Reported measurements

[lab-measured] Al2O3 (ceramic, 99.9% alumina): linear thermal expansion coefficient = 6.75 10⁻⁶/K
[lab-measured] VSi2 (hexagonal): linear thermal expansion coefficient = 11 10⁻⁶/K
[lab-measured] Pu (Im-3m, polycrystal, bcc, 800 K): linear thermal expansion coefficient = 36.6 10⁻⁶/K
[lab-measured] HfW2O8 (isotropic, below 1050 K): linear thermal expansion coefficient = -8.7 10⁻⁶/K
[lab-measured] Y3Al5O12 (Ia-3d, garnet, Nd-doped laser crystal, along [110], 273 to 523 K): linear thermal expansion coefficient = 7.7 10⁻⁶/K
[lab-measured] ZrSiO4 (I41/amd, zircon, along a, 293 to 1293 K): linear thermal expansion coefficient = 3.4 10⁻⁶/K
[lab-measured] WSi2 (tetragonal): linear thermal expansion coefficient = 8.2 10⁻⁶/K
[lab-measured] SiO2 (amorphous, 273 to 323 K): linear thermal expansion coefficient = 0.44 10⁻⁶/K
[lab-measured] NaCl (293 K): linear thermal expansion coefficient = 40.4 10⁻⁶/K
[lab-measured] Zn (273 to 373 K): linear thermal expansion coefficient = 31 10⁻⁶/K
[lab-measured] NaCl: linear thermal expansion coefficient = 41.1 10⁻⁶/K
[lab-measured] Os (powder, hexagonal, along c, 523 K): linear thermal expansion coefficient = 6.6 10⁻⁶/K